Measured properties

Q: What magnetic order has been measured for Gd2Br2C2?
A: antiferromagnetic.

Q: What magnetic order has been measured for Cu50Mn25Al17Ga8 (polycrystal, melt-spun ribbon)?
A: ferromagnetic.

Q: What magnetic order has been measured for GdMo6S8 (Chevrel phase)?
A: antiferromagnetic.

Task: give the experimental result for GdIrSi3.
Answer: magnetic order antiferromagnetic

Task: give the experimental result for GaV0.15Ta4.85Se9.
Answer: magnetic order ferromagnetic

Q: What magnetic order has been measured for Sr3Fe2O7 (I4/mmm, incommensurate)?
A: antiferromagnetic.

Q: What magnetic order has been measured for DySb (Fm-3m, rocksalt, type II, low magnetic field)?
A: antiferromagnetic.

Q: What magnetic order has been measured for CoFe (298 K)?
A: ferromagnetic.

Task: give the experimental result for MnCO3 (canted spins, weak ferromagnetism).
Answer: magnetic order antiferromagnetic

Q: What magnetic order has been measured for LaMn0.5Sc0.5O3?
A: ferromagnetic.

Task: give the experimental result for GdMn0.8Fe0.2O3 (Pnma, polycrystal, perovskite).
Answer: magnetic order antiferromagnetic

Task: give the experimental result for Pr0.7Ca0.3MnO3 (perovskite, charge-ordered insulating state, spin-canted at low temperature).
Answer: magnetic order antiferromagnetic

Q: What magnetic order has been measured for Co2SiO4 (Pnma, Co1 moments canted, Co2 collinear along b, 2.5 K)?
A: antiferromagnetic.

Task: give the experimental result for Sr2FeReO6 (double perovskite, rock-salt ordered B cations).
Answer: magnetic order ferrimagnetic

Q: What magnetic order has been measured for GdCo2B2C (I4/mmm, LuNi2B2C type)?
A: antiferromagnetic.

Q: What magnetic order has been measured for Cr3Se4 (ceramic)?
A: antiferromagnetic.

Q: What magnetic order has been measured for Sr2CoOsO6 (double perovskite, two interpenetrating type II orderings)?
A: antiferromagnetic.

Q: What magnetic order has been measured for CuCr2Se4 (Fd-3m, spinel, 298 K)?
A: ferromagnetic.

Task: give the experimental result for Ce (c-axis).
Answer: magnetic order antiferromagnetic

Q: What magnetic order has been measured for Er2O2Bi (polycrystal)?
A: antiferromagnetic.

Q: What magnetic order has been measured for Fe3Al (Fm-3m, BiF3 type)?
A: ferromagnetic.

Q: What magnetic order has been measured for Ca2RuO4 (G-type, A-centred)?
A: antiferromagnetic.

Q: What magnetic order has been measured for U0.8Th0.2Sb (Fm-3m, NaCl type)?
A: ferromagnetic.

Task: give the experimental result for Fe7Se8 (NiAs-type, 3c and 4c superstructures).
Answer: magnetic order ferrimagnetic